Task: give the experimental result for YBa2Cu4O8 (low-temperature limit, calorimetric).
Answer: Debye temperature 350 K

Task: give the experimental result for CdCNi3 (Pm-3m, cubic anti-perovskite).
Answer: Debye temperature 352 K

Q: What Debye temperature has been measured for Ti3Ir (A15)?
A: 238 K.

Task: give the experimental result for InAs (F-43m, sphalerite, 0 K).
Answer: Debye temperature 249 K

Q: What Debye temperature has been measured for Nb0.75V0.25 (calorimetric)?
A: 278 K.

Q: What Debye temperature has been measured for Ni (Fm-3m, fcc, approximate, calorimetric)?
A: 425 K.

Task: give the experimental result for Mn (from data above 10 K, not the low-temperature limit, calorimetric).
Answer: Debye temperature 417 K

Q: What Debye temperature has been measured for Be (resistivity)?
A: 1240 K.

Q: What Debye temperature has been measured for InSb (near 0 K, from T^3 law, calorimetric)?
A: 200 K.

Task: give the experimental result for NaI (limit at 0 K, calorimetric).
Answer: Debye temperature 163.2 K

Q: What Debye temperature has been measured for KCl (Debye fit near T/theta = 0.3, calorimetric)?
A: 230 K.

Q: What Debye temperature has been measured for Pr (calorimetric)?
A: 152 K.

Task: give the experimental result for Au (Debye fit to heat capacity at T near Debye temperature, calorimetric).
Answer: Debye temperature 180 K

Task: give the experimental result for Sb (mostly from very low temperature heat capacity, calorimetric).
Answer: Debye temperature 211 K

Q: What Debye temperature has been measured for Ta (from low-temperature heat capacity, calorimetric)?
A: 240 K.

Task: give the experimental result for SrPt2Sb2 (polycrystal, possible derivative of CaBe2Ge2 type, structure unresolved, calorimetric).
Answer: Debye temperature 183 K

Task: give the experimental result for Nb3Sn (Pm-3n, A15).
Answer: Debye temperature 234 K

Task: give the experimental result for Ge (high-temperature limit).
Answer: Debye temperature 400 K

Task: give the experimental result for AlAs (cubic, 300 K).
Answer: Debye temperature 417 K

Task: give the experimental result for Rb (from data near half the Debye temperature, calorimetric).
Answer: Debye temperature 60 K

Q: What Debye temperature has been measured for KBr (elastic)?
A: 182.8 K.

Task: give the experimental result for Zn (hexagonal, mean characteristic temperature).
Answer: Debye temperature 230 K

Task: give the experimental result for Ce (at T about half the Debye temperature, calorimetric).
Answer: Debye temperature 110 K

Q: What Debye temperature has been measured for Ti0.94Rh0.06 (cubic, calorimetric)?
A: 315 K.

Task: give the experimental result for CuI (γ).
Answer: Debye temperature 165 K

Q: What Debye temperature has been measured for Mg (calorimetric)?
A: 403 K.

Task: give the experimental result for LiCl (Fm-3m, NaCl structure, low-temperature limit, elastic, 0 K).
Answer: Debye temperature 429 K

Task: give the experimental result for AgCl.
Answer: Debye temperature 180 K

Q: What Debye temperature has been measured for Ar (solid, calorimetric)?
A: 92 K.

Q: What Debye temperature has been measured for Gd (approximate)?
A: 180 K.

Task: give the experimental result for Cu (low-temperature limit T to 0, calorimetric).
Answer: Debye temperature 344 K

Task: give the experimental result for Fe (bcc (α), 298 K).
Answer: Debye temperature 373 K